Measured properties

CaF2 (Fm-3m, fluorite) by measurement -> melting point 1410 °C
Pt0.552Rh0.448 (30 wt% Rh) by measurement -> melting point 1927 °C
TiN by measurement -> melting point 2940 °C
Gd2SiO5 (P21/c, Ce-doped, congruent) by measurement -> melting point 1950 °C
SOCl2 by measurement -> melting point -99.5 °C
Sm2O2S by measurement -> melting point 1980 °C
NbC by measurement -> melting point 3560 °C
UB4 by measurement -> melting point 2482 °C
Ti0.68Pd0.32 (bcc, congruent, solid solution) by measurement -> melting point 1120 °C
Sb2Te3 (approximate) by measurement -> melting point 620 °C
SnCl2 (orthorhombic) by measurement -> melting point 247 °C
SbCl3 (orthorhombic) by measurement -> melting point 73.4 °C
CuBr0.3Cl0.7 (solid solution at melting minimum) by measurement -> melting point 408 °C
B2F4 by measurement -> melting point -56 °C
H2O (ice I, at 1 atm, in contact with air-saturated water) by measurement -> melting point 0 °C
SiCl4 (listed as freezing point) by measurement -> melting point -70 °C